Measured properties

In the laboratory, AuF3 (bridging F, for Au-F) shows a bond length of 2.04 Å.
According to lab measurements, Cu2OCl2 (Fddd, melanothallite, equatorial, in-plaquette bond, for Cu-Cl) has a bond length of 2.283 Å.